composition, source, defect level above the valence band [eV]
"Si (emission activation energy, for aluminium-vacancy pair)", measured, 0.52
"Si (donor, assignment to isolated Co disputed, for Co)", measured, 0.21
"Si (acceptor, substitutional, for Zn)", measured, 0.31
"GaAs (film, hole trap, thermal emission activation energy, MBE layer, for Cr)", measured, 0.78
"GaAs (acceptor, Cu-related, site assignment uncertain, for Cu)", measured, 0.45
"Ge (acceptor, ionization energy, for In)", measured, 0.011
"Si (donor, substitutional Au, interstitial V, for Au-V pair)", measured, 0.42
"Si (acceptor, for phosphorus-two vacancy complex (PV2))", measured, 0.34